AgAsS₂'s band gap is approximately 2.08 eV. For RuAs₂, Eg = 0.8 eV. The band gap in OsAs₂ amounts to approximately 0.9 eV. AsI₃(S₈)₃'s band gap is approximately 2.31 eV. Eg(Ga0.5In0.5As) = 0.72 eV. BAs exhibits a band gap of 1.82 eV.